According to lab measurements, RbFeF3 (below 39 K, weakly ferromagnetic state, for Fe) has a quadrupole splitting of 2.7 mm/s.
According to lab measurements, Li7Sn2 (4i site, for Sn, 298 K) has a quadrupole splitting of 0.28 mm/s.
In the laboratory, FeCl2(H2O)4 (for Fe, 80 K) shows a quadrupole splitting of 3 mm/s.
According to lab measurements, Ir(NH3)5(NCS)(ClO4)2 (for Ir) has a quadrupole splitting of 0.31 mm/s.
In the laboratory, FeO (powder, doublet assigned to stoichiometric FeO, for Fe, 298 K) shows a quadrupole splitting of 0.29 mm/s.
In the laboratory, Ce5Fe2B6 (Fe1 6c site, for Fe, 80 K) shows a quadrupole splitting of 0.83 mm/s.
According to lab measurements, LiVTeO5 (for Te, 80 K) has a quadrupole splitting of 7.1 mm/s.
In the laboratory, FeWO4 (ferberite, octahedral Fe2+, for Fe, 298 K) shows a quadrupole splitting of 1.5 mm/s.
According to lab measurements, CaTi0.33Fe0.67O2.67 (octahedral site, for Fe, 345 K) has a quadrupole splitting of 0.69 mm/s.
In the laboratory, LiAl4.75Fe0.25O8 (Fe on tetrahedral A sites, for Fe) shows a quadrupole splitting of 0.68 mm/s.
According to lab measurements, Li0.5Mg0.3Cr1.25Fe1.05O4 (ceramic, spinel, octahedral B site, magnetic sextet, for Fe, 77 K) has a quadrupole splitting of 0.05 mm/s.
According to lab measurements, Ti0.85Fe0.15O2 (P42/mnm, polycrystal, rutile, Fe2+ doublet, for Fe, 300 K) has a quadrupole splitting of 2.2 mm/s.
In the laboratory, KFeF4 (extrapolated to 0 K, for Fe, 0 K) shows a quadrupole splitting of 1.5 mm/s.
In the laboratory, Fe3O4 (magnetite, low-temperature (below Verwey transition), octahedral Fe2+(I) site, for Fe, 78 K) shows a quadrupole splitting of 1.5 mm/s.
In the laboratory, Fe2.9Sn0.1O4 (powder, paramagnetic A-site Fe2+ doublet, for Fe, 300 K) shows a quadrupole splitting of 2.4 mm/s.
According to lab measurements, Fe2TiO5 (powder, pseudobrookite, orthorhombic, 8f site, prepared at 800 °C for 20 h, for Fe, 298 K) has a quadrupole splitting of 0.92 mm/s.
In the laboratory, Ca2Fe1.7Mn0.3Si5O14(OH) (babingtonite, octahedral Fe3+, for Fe, 298 K) shows a quadrupole splitting of 0.86 mm/s.
In the laboratory, Pr2Fe14B (4e site, for Fe, 298 K) shows a quadrupole splitting of 0.42 mm/s.
According to lab measurements, SrFe12O19 (4f2 site, for Fe, 300 K) has a quadrupole splitting of 0.38 mm/s.
According to lab measurements, KFe(Fe(CN)6) (Prussian Blue, low-spin Fe(II) site bonded to C, for Fe) has a quadrupole splitting of 0.042 mm/s.
In the laboratory, Mg0.12Fe0.85Ca0.02SiO3 (orthopyroxene, Fe2+ at M1 site, for Fe, 77 K) shows a quadrupole splitting of 3.1 mm/s.
According to lab measurements, Fe(NH4)2(SO4)2(H2O)6 (for Fe, 77 K) has a quadrupole splitting of 2.7 mm/s.
According to lab measurements, Ca0.2Fe1.9Mg0.1Si3.6Al0.4O10(OH)2 (smectite, octahedral Fe3+, 35% of area, for Fe, 298 K) has a quadrupole splitting of 0.65 mm/s.
According to lab measurements, FeNb0.5W0.5O4 (Fe3+ doublet, for Fe, 300 K) has a quadrupole splitting of 0.46 mm/s.